Some typical values of the band gap are 3.02 eV for LiLa3GeS7 and 1.06 eV for GeAs2.